Values from experiment

CaFeAsF (powder, orthorhombic, to monoclinic, 40 K) | experimental | transition pressure 13.7 GPa
AgNO3 (II-III transition, 273 K) | experimental | transition pressure 3.1381 GPa
Dy (kink in shock Hugoniot, second-order electronic transition, not structural, shock-heated) | experimental | transition pressure 54 GPa
MgSO4 (β, to α-MgSO4, 298 K) | experimental | transition pressure 3.4 GPa
Si (P63/mmc, hexagonal closest-packed (Si-VII), to cubic closest-packed (Si-X), 298 K) | experimental | transition pressure 79 GPa
FeCO3 (R-3c, siderite (rhombohedral, high-spin), to low-spin state, iso-symmetric spin transition with volume collapse, approximate, 298 K) | experimental | transition pressure 42 GPa
LaAg (Pm-3m, CsCl type, to oP4-AuCd type, 298 K) | experimental | transition pressure 5 GPa
MgZrF6 (octahedrally tilted, reconstructive transition, to unspecified structure) | experimental | transition pressure 1 GPa
Ti (Cmcm, γ (orthorhombic, distorted hcp), to orthorhombic delta (Cmcm), on compression, no pressure medium, approximate, 298 K) | experimental | transition pressure 145 GPa
Cs (tI4, Sn type, to oC16, 298 K) | experimental | transition pressure 10 GPa
Na (to cI16, 300 K) | experimental | transition pressure 115 GPa
Fe (to hexagonal ε-Fe, approximate) | experimental | transition pressure 12 GPa
Se (Se-III, to Se-IV, starting from monoclinic Se) | experimental | transition pressure 33 GPa
Si (Fd-3m, diamond) | experimental | transition pressure 12 GPa
UAs2 (to PbCl2 type, coordination 9) | experimental | transition pressure 15 GPa
Mn2O3 (Ia-3, α, bixbyite, to CaIrO3-type post-perovskite, 298 K) | experimental | transition pressure 16 GPa